[experimental] C (diamond): Vickers hardness = 100 GPa